## Pb (Fm-3m, fcc, adiabatic, 296 K)
Measured results
elastic constant C11: 49.66 GPa

## InP (298 K)
Measured results
elastic constant C11: 101.1 GPa

## Al (fcc, adiabatic, 300 K)
Measured results
elastic constant C11: 106.43 GPa

## (NH4)2BeF4 (260 K)
Measured results
elastic constant C11: 34.49 GPa